Laboratory data

[experimental] ErCo0.47Ge2 (CeNiSi2 type): unit cell = a = 4.08 Å, b = 15.86 Å, c = 3.98 Å
[experimental] Bi4LaNb3O15 (Aurivillius m=1.5, orthorhombic, subcell; electron diffraction shows doubled cell): unit cell = c = 20.86 Å
[experimental] Cu3Al (film, β1' ordered martensite, orthorhombic oP8, phase in Cu-Al-Fe coating, with minor Fe and Mn): unit cell = a = 4.49 Å, b = 5.19 Å
[experimental] Na4Ca8Al20Si20O80(H2O)24 (thomsonite): unit cell = a = 13 Å, b = 13 Å, c = 13.2 Å
[experimental] Eu4B4O11F2 (Gd4B4O11F2 type): unit cell = a = 13.68 Å, b = 4.65 Å, c = 13.77 Å
[experimental] Si (diffraction calibration standard): unit cell = a = 5.43 Å
[experimental] Sr0.7Ba7.3Al14Si31 (Pm-3n, type I clathrate): unit cell = a = 10.62 Å
[experimental] O (α, stable below 23 K): unit cell = a = 5.4 Å, b = 3.43 Å, c = 5.09 Å